According to lab measurements, Al (along [111]) has a longitudinal speed of sound of 6520 m/s.
In the laboratory, In (tetragonal, from elastic constants, along [001]) shows a longitudinal speed of sound of 2490 m/s.
In the laboratory, PbTe shows a longitudinal speed of sound of 2807 m/s.
According to lab measurements, Al2O3 (sapphire, approximate value, along c) has a longitudinal speed of sound of 11000 m/s.
According to lab measurements, LiNbO3 (35° Y-cut, thickness mode, along 35° rotated Y) has a longitudinal speed of sound of 7400 m/s.
In the laboratory, SiC (ceramic, sintered plate, average of nine points) shows a longitudinal speed of sound of 11400 m/s.
In the laboratory, BaTiO3 (ceramic, poled ceramic, along poling axis, constant D (piezoelectrically stiffened), 298 K) shows a longitudinal speed of sound of 5470 m/s.
According to lab measurements, BaSnO3 (ceramic, cubic, about 95% dense) has a longitudinal speed of sound of 6373 m/s.
In the laboratory, Te shows a longitudinal speed of sound of 2610 m/s.
According to lab measurements, LiNbO3 (along c) has a longitudinal speed of sound of 7200 m/s.
In the laboratory, La (P63/mmc, α) shows a longitudinal speed of sound of 2770 m/s.
According to lab measurements, Cu (polycrystal, wrought copper) has a longitudinal speed of sound of 4700 m/s.
In the laboratory, Cu (Fm-3m, polycrystal, fcc) shows a longitudinal speed of sound of 4736 m/s.
In the laboratory, K0.8Na0.2NbO3 ([001]C-poled, along [001]) shows a longitudinal speed of sound of 7700 m/s.
In the laboratory, Al (isotropic, derived from tabulated elastic moduli) shows a longitudinal speed of sound of 6374 m/s.
According to lab measurements, SnSe (α) has a longitudinal speed of sound of 2717 m/s.
In the laboratory, O2 (polycrystal, γ, 48 K) shows a longitudinal speed of sound of 1403 m/s.
According to lab measurements, Fe (298 K) has a longitudinal speed of sound of 5940 m/s.
According to lab measurements, Au has a longitudinal speed of sound of 3280 m/s.
According to lab measurements, Ni (Fm-3m, polycrystal, fcc) has a longitudinal speed of sound of 5777 m/s.
In the laboratory, Bi6Cu2Se3.2Br0.8O6 (polycrystal) shows a longitudinal speed of sound of 2900 m/s.
According to lab measurements, Bi2O2Se has a longitudinal speed of sound of 3541 m/s.
In the laboratory, Gd9(SiO4)6O1.5 (P63/m, oxyapatite) shows a longitudinal speed of sound of 5708.8 m/s.
In the laboratory, Al shows a longitudinal speed of sound of 6220 m/s.
In the laboratory, Ti (293 K) shows a longitudinal speed of sound of 6000 m/s.
In the laboratory, Al (Fm-3m, polycrystal, fcc) shows a longitudinal speed of sound of 6409 m/s.
According to lab measurements, K has a longitudinal speed of sound of 2600 m/s.
In the laboratory, SiO2 (amorphous, high-purity fused silica, literature value) shows a longitudinal speed of sound of 5970 m/s.
According to lab measurements, SiO2 (amorphous, fused quartz) has a longitudinal speed of sound of 5968 m/s.
In the laboratory, Cr shows a longitudinal speed of sound of 6200 m/s.
According to lab measurements, UO2 has a longitudinal speed of sound of 5358 m/s.
According to lab measurements, Ta (isotropic, derived from tabulated elastic moduli) has a longitudinal speed of sound of 4162 m/s.